## Re (298 K)
Lab-measured results
heat capacity: 25.23 J/(mol K)

## CaHPO4(H2O)2 (brushite, 298 K)
Lab-measured results
heat capacity: 197.07 J/(mol K)

## (NH4)3ScF6 (298 K)
Lab-measured results
heat capacity: 376.6 J/(mol K)

## Fe (mean over temperature range, 293 to 373 K)
Lab-measured results
heat capacity: 26.9 J/(mol K)

## H3BO3 (298 K)
Lab-measured results
heat capacity: 86.1 J/(mol K)

## Ca3Al2O6 (298.15 K)
Lab-measured results
heat capacity: 209.7 J/(mol K)

## Ca10(PO4)6F2 (fluoroapatite, 298 K)
Lab-measured results
heat capacity: 751.9 J/(mol K)

## ZnS (F-43m, zincblende)
Lab-measured results
heat capacity: 46.12 J/(mol K)

## TiO2 (I41/amd, anatase)
Lab-measured results
heat capacity: 56.98 J/(mol K)

## P4O10 (298 K)
Lab-measured results
heat capacity: 211.5 J/(mol K)

## (UO2)2Cl3 (298 K)
Lab-measured results
heat capacity: 203.6 J/(mol K)

## Cr (purity > 99.9%, 273 K)
Lab-measured results
heat capacity: 22.58 J/(mol K)

## NiTi (approximate value)
Lab-measured results
heat capacity: 48.2 J/(mol K)

## In
Lab-measured results
heat capacity: 29 J/(mol K)

## Cr (technically pure, 298 K)
Lab-measured results
heat capacity: 23.9 J/(mol K)

## MgO (300 K)
Lab-measured results
heat capacity: 37.38 J/(mol K)

## KBr (rocksalt)
Lab-measured results
heat capacity: 52.36 J/(mol K)

## Mg (293 K)
Lab-measured results
heat capacity: 25.01 J/(mol K)

## TlSe (α, weighted average of two measurements, 298.15 K)
Lab-measured results
heat capacity: 50.1 J/(mol K)

## WC (298.15 K)
Lab-measured results
heat capacity: 35.38 J/(mol K)

## Sc (P63/mmc, α, close-packed hexagonal, 298 K)
Lab-measured results
heat capacity: 25.51 J/(mol K)

## FeS2 (Pa-3, pyrite)
Lab-measured results
heat capacity: 62.12 J/(mol K)

## Ir
Lab-measured results
heat capacity: 26.56 J/(mol K)

## TaC0.93 (disordered state, 298.16 K)
Lab-measured results
heat capacity: 36.42 J/(mol K)